Laboratory data

Rb3Sb (Fm-3m, β) by measurement -> band gap 1.0 eV
TlSn2I5 (indirect) by measurement -> band gap 2.14 eV
Y2O3 (approximate value, Ce-activated) by measurement -> band gap 5.6 eV
SnO2 by measurement -> band gap 3.36 eV
InGaZnO4 (amorphous, approximate, n-type) by measurement -> band gap 3.0 eV
P (Cmce, black, orthorhombic) by measurement -> band gap 0.35 eV
In2O3 (Ia-3, bixbyite, indirect) by measurement -> band gap 2.75 eV
K3Sb (film, p-type) by measurement -> band gap 1.4 eV
WTe2 (monolayer, 1T', epitaxial, approximate, spin-orbit gap, STS and ARPES) by measurement -> band gap 0.06 eV
GaSb (0 K) by measurement -> band gap 0.81 eV
PbTe (film, liquid-helium temperature, from magneto-optical band parameters) by measurement -> band gap 0.19 eV
Cu2ZnSnSe4 (tetragonal) by measurement -> band gap 1.0 eV
Te (0 K) by measurement -> band gap 0.3 eV
InP (direct, low temperature) by measurement -> band gap 1.42 eV
KCl (Fm-3m, rocksalt) by measurement -> band gap 8.4 eV
PbTe (direct, near 0 K, 0 K) by measurement -> band gap 0.19 eV